## NiAs (niccolite, white light, natural mineral, mean value)
Measured results
reflectance: 55.1 %

## Pt (film, at 1500 nm, electrolytically deposited)
Measured results
reflectance: 77.7 %